Values from experiment

[measured] Ti (Im-3m, polycrystal, β, for W, 1173 to 1523 K): diffusion prefactor D0 = 0.0036 cm²/s
[measured] Pb (Fm-3m, fcc, for Pb): diffusion prefactor D0 = 0.28 cm²/s
[measured] Ag0.973Cd0.027 (for Ag, 773 to 1073 K): diffusion prefactor D0 = 0.06 cm²/s
[measured] PbSe (for Na, 673 to 1123 K): diffusion prefactor D0 = 5.6e-06 cm²/s
[measured] Cu0.71Sb0.29 (polycrystal, β, for Cu, 793 to 903 K): diffusion prefactor D0 = 0.0058 cm²/s
[measured] Pr (β (bcc), for Pr): diffusion prefactor D0 = 0.087 cm²/s
[measured] Au (for Ag): diffusion prefactor D0 = 0.024 cm²/s
[measured] CaCO3 (R-3c, calcite, lattice diffusion, 99.5% CaCO3 with 0.5% MgCO3, for CO2, 963 to 1123 K): diffusion prefactor D0 = 0.00045 cm²/s
[measured] Ti (polycrystal, β, for U, 1173 to 1673 K): diffusion prefactor D0 = 0.00051 cm²/s
[measured] Th (for N, 1118 to 2163 K): diffusion prefactor D0 = 0.012 cm²/s
[measured] MgO (Fm-3m, periclase, for O, 1573 to 2023 K): diffusion prefactor D0 = 2.5e-06 cm²/s
[measured] Ca (Im-3m, bcc, for Ni, 773 to 1073 K): diffusion prefactor D0 = 1e-05 cm²/s